| formula | unit cell, measured |
|---|---|
| Ti2Ga (P63/mmc, B8_2) | a = 4.51 Å, c = 5.5 Å |
| CePt2 (Fd-3m, MgCu2 type (C15)) | a = 7.73 Å |